compound & method & diffusion prefactor D0 [cm²/s] \\
\hline
Fe (for Cu, 1073 to 1323 K) & experiment & 0.57 \\